Measurements on CoAl yield a formation enthalpy of -108 kJ/mol.
Measurements on Ca3(PO4)2 (α (high whitlockite), 298 K) yield a formation enthalpy of -4110 kJ/mol.
By experiment, one obtains for NH4I (cubic, 298 K) a formation enthalpy of -201 kJ/mol.
Measurements on NiBr2 (298.15 K) yield a formation enthalpy of -212 kJ/mol.
Measurements on Ba3N2 yield a formation enthalpy of -376 kJ/mol.
Measurements on U3Sn5 (298 K) yield a formation enthalpy of -218 kJ/mol.
By experiment, one obtains for Ca3Sb2 (La2O3 type (D5_2), 298 K) a formation enthalpy of -728 kJ/mol.
By experiment, one obtains for UO2F2 (298.15 K) a formation enthalpy of -1650 kJ/mol.
Measurements on AlB2 (298 K) yield a formation enthalpy of -67 kJ/mol.
By experiment, one obtains for Li2SiO3 (298 K) a formation enthalpy of -1650 kJ/mol.
By experiment, one obtains for WCl6 (cubic) a formation enthalpy of -620 kJ/mol.
Measurements on Al2SiO5 (Pnnm, andalusite, 298 K) yield a formation enthalpy of -2590 kJ/mol.
Measurements on WO2 yield a formation enthalpy of -560 kJ/mol.
Measurements on Ni3C (298 K) yield a formation enthalpy of 38 kJ/mol.
By experiment, one obtains for Mg10Si3O14(OH)4 (superhydrous B, 298 K) a formation enthalpy of -9330 kJ/mol.
By experiment, one obtains for Cr2O3 (298 K) a formation enthalpy of -1130 kJ/mol.
Measurements on ErCl3(H2O)6 (298 K) yield a formation enthalpy of -2880 kJ/mol.
By experiment, one obtains for CrCl2 (orthorhombic, 298 K) a formation enthalpy of -395 kJ/mol.
By experiment, one obtains for Mn2O3 (cubic, 293 K) a formation enthalpy of -971 kJ/mol.
Measurements on SiO2 (stishovite, 298 K) yield a formation enthalpy of -861 kJ/mol.
Measurements on P4S10 (P-1, 298 K) yield a formation enthalpy of -309 kJ/mol.
Measurements on KClO3 (monoclinic, 298 K) yield a formation enthalpy of -389 kJ/mol.
Measurements on LiOH (tetragonal) yield a formation enthalpy of -485 kJ/mol.
Measurements on Fe3O4 (magnetite, α, 298 K) yield a formation enthalpy of -1120 kJ/mol.
Measurements on Na2S2O7 (298 K) yield a formation enthalpy of -1930 kJ/mol.
By experiment, one obtains for Fe2(SO4)3 (monoclinic, 298.15 K) a formation enthalpy of -2590 kJ/mol.
By experiment, one obtains for KWCl6 a formation enthalpy of -996 kJ/mol.
By experiment, one obtains for LaS (298 K) a formation enthalpy of -472 kJ/mol.
Measurements on AlOCl (298 K) yield a formation enthalpy of -793 kJ/mol.
By experiment, one obtains for ReSi (298 K) a formation enthalpy of -53 kJ/mol.
By experiment, one obtains for (NH4)2HAsO4 (298.15 K) a formation enthalpy of -1180 kJ/mol.
By experiment, one obtains for NH4F (P63mc, wurtzite (B4), 298 K) a formation enthalpy of -464 kJ/mol.